Values from experiment

## GaSb (film, 1e+18 carriers per cm³, n-type, Te-doped, MBE-grown, 300 K)
Measured results
electron mobility: 1900 cm²/(V s)

## GaN (P63mc, film, 2e+16 carriers per cm³, wurtzite, approximate, MOCVD epilayer on c-plane sapphire, 298 K)
Measured results
electron mobility: 350 cm²/(V s)

## Si (n-type, neutron-transmutation doped, flux 8e17 cm-2, annealed, Hall)
Measured results
electron mobility: 1620 cm²/(V s)

## Al0.65Ga0.35N (film, 2.5e+19 carriers per cm³, n-type, indium-silicon co-doped)
Measured results
electron mobility: 22 cm²/(V s)